Laboratory data

[lab-measured] GaAs ((100) face, 3d, C 1s at 284.6 eV, for As): core-level binding energy = 40.7 eV
[lab-measured] CsF (3d5/2, for Cs): core-level binding energy = 724.6 eV
[lab-measured] BN (1s, in tribological transfer film, for N): core-level binding energy = 398 eV
[lab-measured] CaSO4 (Ca 2p3/2, charge-corrected, for Ca): core-level binding energy = 348 eV
[lab-measured] U (5d3/2, for U): core-level binding energy = 103 eV
[lab-measured] Th (5d3/2, for Th): core-level binding energy = 92.5 eV
[lab-measured] Cu2ZnSnS4 (2p3/2, for Zn): core-level binding energy = 1021.8 eV
[lab-measured] SiO2 (2p, for Si): core-level binding energy = 103.5 eV
[lab-measured] La0.70Sr0.30CrO3 (1s, C 1s at 284.8 eV, for O): core-level binding energy = 529.5 eV
[lab-measured] In43.40Sn4.18O52.41 (film, In 3d5/2, tin-doped indium oxide, Ar-sputtered surface, for In): core-level binding energy = 444.3 eV
[lab-measured] TiO2 (P42/mnm, powder, rutile, 2p3/2, for Ti): core-level binding energy = 458.2 eV
[lab-measured] MnPS3 (2p unresolved doublet, C 1s at 285.0 eV, for P): core-level binding energy = 132.9 eV
[lab-measured] Na2N2O3 (1s, N of the NO2 group (ONN*O2), for N): core-level binding energy = 403.9 eV
[lab-measured] TiO2 (film, Ti 2p, native oxide on Ti6Al4V, C 1s at 285.0 eV, for Ti): core-level binding energy = 458.2 eV
[lab-measured] ZrS2 (Zr 3d5/2, C 1s = 285 eV reference, for Zr): core-level binding energy = 183 eV
[lab-measured] Te (3p3/2, for Te): core-level binding energy = 819 eV
[lab-measured] Fe2(SO4)3 (S 2p, referenced to C 1s = 285.0 eV, for S): core-level binding energy = 169.7 eV
[lab-measured] SnS (2p3/2, for S): core-level binding energy = 161.07 eV
[lab-measured] U (4d3/2, for U): core-level binding energy = 778.5 eV
[lab-measured] Al2SiO5 (sillimanite, 2p, referenced to C 1s at 285.0 eV, for Al): core-level binding energy = 74.9 eV
[lab-measured] Nd2O3 (4d5/2, for Nd): core-level binding energy = 120.8 eV
[lab-measured] YBa2Cu3O7 (powder, 3d3/2, surface contaminated, for Y): core-level binding energy = 159.1 eV
[lab-measured] Ru (3d3/2, for Ru): core-level binding energy = 284.2 eV
[lab-measured] CaF2 (Ca 2p, for Ca): core-level binding energy = 348.3 eV